compound & method & Seebeck coefficient [μV/K] \\
\hline
GaSb (1e+17 carriers per cm³, p-type, 300 K) & experiment & 558 \\
Cu (273 K) & experiment & 1.7 \\